Values from experiment

| composition | unit cell, measured |
|---|---|
| Mn7SiO12 (I41/acd, braunite) | a = 9.408 Å |